Laboratory data

[experimental] ZnCaOS (hexagonal): unit cell = a = 3.755 Å
[experimental] CsCdTbSe3 (orthorhombic, 153 K): unit cell = a = 4.261 Å, b = 15.832 Å, c = 11.11 Å
[experimental] HoCo3B2 (P6/mmm, 298 K): unit cell = c = 3.023 Å
[experimental] Nb0.6Rh0.4 (P42/mnm, sigma, about 40 at.% Rh, quenched from 1000 C): unit cell = a = 9.774 Å, c = 5.054 Å
[experimental] TiSe2 (P-3m1, C6 (CdI2 type), 298 K): unit cell = a = 3.537 Å, c = 6 Å
[experimental] Gd2(MoO4)3 (β, ferroelectric orthorhombic, 298 K): unit cell = a = 10.39 Å, b = 10.42 Å, c = 10.7 Å
[experimental] Fe2SiO4 (fayalite): unit cell = a = 10.49 Å, b = 6.1 Å, c = 4.83 Å
[experimental] C (hexagonal diamond): unit cell = a = 2.51 Å
[experimental] Ti3In (P63/mmc, D0_19 (Ni3Sn type), 298 K): unit cell = a = 5.92 Å
[experimental] U3As4 (I-43d, Th3P4 type): unit cell = a = 8.507 Å
[experimental] TiCu3 (β, L6_0, phase stable below about 600 C): unit cell = a = 5.169 Å, b = 4.342 Å, c = 4.531 Å
[experimental] Co(NH3)6I2 (Fm-3m, K2PtCl6 type (J1_1)): unit cell = a = 10.93 Å